Laboratory data

Ni3S4 (polydymite) by measurement -> magnetic order ferrimagnetic
CeAl2 (incommensurate sine-wave modulated) by measurement -> magnetic order antiferromagnetic
YbCuGe (hexagonal) by measurement -> magnetic order antiferromagnetic
Co90Fe10 by measurement -> magnetic order ferromagnetic
Gd (below 16 C) by measurement -> magnetic order ferromagnetic
SrMnO3 (4H) by measurement -> magnetic order antiferromagnetic
La0.7Sr0.3MnO3 by measurement -> magnetic order ferromagnetic
FeI2 (zero magnetic field) by measurement -> magnetic order antiferromagnetic
DyRhIn5 (P4/mmm, HoCoGa5 type, c-axis moment component orders) by measurement -> magnetic order antiferromagnetic
CrAs (polycrystal, orthorhombic) by measurement -> magnetic order antiferromagnetic
Mn2SiO4 (Pnma, tephroite, 20 K) by measurement -> magnetic order antiferromagnetic
NiCl2(H2O)2 by measurement -> magnetic order antiferromagnetic
Dy (at very low temperature) by measurement -> magnetic order ferromagnetic
Dy (P63/mmc, hcp, helical antiferromagnet at intermediate temperatures) by measurement -> magnetic order ferromagnetic
Gd5Si4 (orthorhombic Gd5Si4 type) by measurement -> magnetic order ferromagnetic
Ga0.94Mn0.06As (film, not co-doped, low-temperature MBE) by measurement -> magnetic order ferromagnetic
MnAl (τ, tetragonally distorted CsCl type) by measurement -> magnetic order ferromagnetic
Fe2VAl (Fm-3m, polycrystal, Heusler, slowly cooled after 1273 K anneal; quenched material is non-magnetic) by measurement -> magnetic order ferromagnetic
BiFeO3 (G-type with incommensurate cycloid) by measurement -> magnetic order antiferromagnetic
EuTiO3 (G-type, unstrained and undoped) by measurement -> magnetic order antiferromagnetic
Mn2Sn by measurement -> magnetic order ferrimagnetic
Gd4Sb3 (anti D7_3) by measurement -> magnetic order ferromagnetic
Fe11S12 (hexagonal pyrrhotite, 300 K) by measurement -> magnetic order antiferromagnetic
GdNi5 (hexagonal) by measurement -> magnetic order ferromagnetic